[experimental] LiCoO2 (film, with LiF, LiCoO2's edge is higher): size of the valence band offset = 4.5 eV
[experimental] Si (with SiO2, Si's edge is higher): size of the valence band offset = 4.8 eV
[experimental] Gd2O3 (film, MBE film, with GaAs, GaAs's edge is higher): size of the valence band offset = 2.9 eV
[experimental] Cu2O (film, annealed at 523 K, with CuO, Cu2O's edge is higher): size of the valence band offset = 0.22 eV
[experimental] GaSb (inferred from common Al2O3 conduction band reference, not a direct heterojunction, with GaAs, GaSb's edge is higher): size of the valence band offset = 0.4 eV
[experimental] CdS (Ge overlayer on f substrate, with Ge, Ge's edge is higher): size of the valence band offset = 1.75 eV
[experimental] CdSe (Si overlayer on f substrate, with Si, Si's edge is higher): size of the valence band offset = 1.2 eV
[experimental] Si (with SiO2, Si's edge is higher): size of the valence band offset = 5 eV
[experimental] In0.52Al0.48As (type II, about 0 K, with InP, In0.52Al0.48As's edge is higher, 0 K): size of the valence band offset = 0.164 eV